Reported measurements

[lab-measured] Na8Al6Si6O24Cl2 (sodalite, for Na-Cl): bond length = 2.73 Å
[lab-measured] Ba2Zn(P3O9)2(H2O)10 (C2/c, mean over 6-coordinate Zn site, for Zn-O): bond length = 2.06 Å
[lab-measured] (NH4)2MoOBr5 (halogen trans to halogen, for Mo-Br): bond length = 2.55 Å
[lab-measured] Zn(CN)2 (for Zn-C, 11.4 K): bond length = 2.03 Å
[lab-measured] PbMoO4 (I41/a, wulfenite, scheelite type, shorter of two Pb-O distances, for Pb-O): bond length = 2.61 Å
[lab-measured] InSb (zincblende, for In-Sb): bond length = 2.81 Å
[lab-measured] SmTaO4 (C2/c, powder, monoclinic, for Ta-O): bond length = 1.84 Å
[lab-measured] YBa2Cu3O7.3 (P4/mmm, ceramic, tetragonal, Y-O(2), fully occupied O site, for Y-O, 298 K): bond length = 2.41 Å
[lab-measured] Tm (hexagonal, approximate value, for Tm-Tm): bond length = 3.5 Å
[lab-measured] Li2SiO3 (Cmc21, nonbridging oxygen, for Si-O): bond length = 1.592 Å
[lab-measured] RbAlSiO4 (Pna21, mean, for Si-O): bond length = 1.62 Å
[lab-measured] SiO2 (high quartz (β-quartz), for Si-O, 873 K): bond length = 1.62 Å
[lab-measured] SO2(NH2)2 (Fdd2, orthorhombic, for S-N): bond length = 1.6 Å
[lab-measured] Cs3H(SeO4)2 (mean, O coordinated by three metal atoms, not H-bonded, for Se-O): bond length = 1.623 Å
[lab-measured] NaCl (possibly extrapolated to 0 K, for Na-Cl): bond length = 2.79 Å
[lab-measured] ZnO (P63mc, wurtzite, one longer bond, for Zn-O, along c): bond length = 1.992 Å